Values from experiment

As measured, CdCr2Se4 (Fd-3m, spinel, incongruent) is found to have a melting point of 810 °C.
YVO4 (I41/amd, congruent) was studied experimentally, and its melting point equals 1810 °C.
NaBO2(H2O)4 (incongruent, melts in its water of crystallization) was studied experimentally, and its melting point equals 54 °C.
As measured, HoB66 (cubic) is found to have a melting point of 2025 °C.
As measured, Fe is found to have a melting point of 1534 °C.
As measured, GaP (cubic) is found to have a melting point of 1457 °C.
As measured, Sb2S3 is found to have a melting point of 546 °C.
As measured, Rh0.809Ni0.191 is found to have a melting point of 1740 °C.